As measured, ZnSe (at 2000 nm, vacuum deposited) is found to have a refractive index of 2.4.

As measured, Ca3Al2O6(CaSO4)3(H2O)32.6 (at 589 nm, in the basal plane) is found to have a refractive index of 1.5.

Pb2(UO2)3(PO4)2(OH)4(H2O)3 (P21/m, at 589 nm, dumontite, least principal value) was studied experimentally, and its refractive index equals 1.9.

SiO2 (at 589 nm, quartz, before irradiation, least principal value) was studied experimentally, and its refractive index equals 1.5.

As measured, CaSiO3 (at 589 nm, wollastonite, greatest principal value) is found to have a refractive index of 1.6.

As measured, BaTiO3 (perovskite, tetragonal 4mm, along c) is found to have a refractive index of 2.4.

SiO2 (amorphous, at 2000 nm, vitreous silica) was studied experimentally, and its refractive index equals 1.4.

La2O3 (film, near-infrared) was studied experimentally, and its refractive index equals 1.8.

LiNa5(PO4)2 (P212121, at 589 nm, olympite, middle principal value) was studied experimentally, and its refractive index equals 1.5.

As measured, MnFe2(PO4)2(OH)2(H2O)8 (P-1, at 589 nm, stewartite, greatest principal value) is found to have a refractive index of 1.7.

As measured, ZnS (at 589 nm, uniaxial polymorph, in the basal plane) is found to have a refractive index of 2.4.

Rb2Cu(SO4)2(H2O)6 (at 656 nm, greatest principal value) was studied experimentally, and its refractive index equals 1.5.

As measured, Mg(OH)2 (at 589 nm, brucite) is found to have a refractive index of 1.6.

As measured, Ge (Fd-3m, at 10600 nm, diamond cubic, 300 K) is found to have a refractive index of 4.

As measured, LiNbO3 (at 623.4 nm, 5 mol% MgO-doped, congruent melt, Li/Nb = 0.946, in the basal plane) is found to have a refractive index of 2.3.

Ca(IO3)2 (at 589 nm, lautarite, least principal value) was studied experimentally, and its refractive index equals 1.8.

As measured, MgF2 (at 60 nm, along c) is found to have a refractive index of 0.89.

As measured, GaAs (at 3390 nm, cubic (-43m)) is found to have a refractive index of 3.3.

As measured, LiF (at 4000 nm) is found to have a refractive index of 1.4.

As measured, LiNbO3 (at 576 nm, trigonal, along c) is found to have a refractive index of 2.2.

TiO2 (P42/mnm, rutile) was studied experimentally, and its refractive index equals 2.7.

Ca3Fe2(SiO4)3 (Ia-3d, at 589 nm, andradite garnet, natural gem) was studied experimentally, and its refractive index equals 1.9.

As measured, CeO2 (film, at 550 nm, substrate at 30 C) is found to have a refractive index of 2.2.

As measured, NH4HSO4 (at 589 nm, greatest principal value, 298 K) is found to have a refractive index of 1.5.